Reported measurements

SnBrCl3 was studied experimentally, and its melting point equals -31 °C.